Experimental results

Q: What ferroelectric Curie temperature has been measured for Pb(Zr0.45Ti0.55)O3 (film, tetragonal)?
A: 410 °C.

Task: give the experimental result for Fe3B7O13I (boracite).
Answer: ferroelectric Curie temperature 72 °C

Q: What ferroelectric Curie temperature has been measured for Pb3MgNb2O9 (perovskite)?
A: -12 °C.

Q: What ferroelectric Curie temperature has been measured for BaTiO3 (cubic to tetragonal)?
A: 120 °C.

Task: give the experimental result for K0.45Na0.55NbO3 (ceramic, orthorhombic perovskite, undoped).
Answer: ferroelectric Curie temperature 419 °C

Task: give the experimental result for BaTiO3 (film, perovskite).
Answer: ferroelectric Curie temperature 124 °C

Q: What ferroelectric Curie temperature has been measured for Sr0.92Gd0.053Bi4Ti4O15 (Cmc21, ceramic, orthorhombic Aurivillius, with 0.2 wt% Cr2O3 added)?
A: 555 °C.

Task: give the experimental result for PbZr0.245Ti0.385Mg0.125Nb0.25O3 (ceramic).
Answer: ferroelectric Curie temperature 250 °C

Task: give the experimental result for LiNbO3 (congruent composition, Nb-rich, approximate).
Answer: ferroelectric Curie temperature 1140 °C

Q: What ferroelectric Curie temperature has been measured for BaTiO3 (ceramic, perovskite, approximate, low-resistance thermistor ceramic)?
A: 110 °C.

Task: give the experimental result for PbZr0.52Ti0.48O3 (perovskite, cubic to tetragonal on cooling).
Answer: ferroelectric Curie temperature 380 °C

Task: give the experimental result for Ba0.88Ca0.04Pb0.08TiO3 (ceramic, with 0.2 wt% MnO2 added).
Answer: ferroelectric Curie temperature 160 °C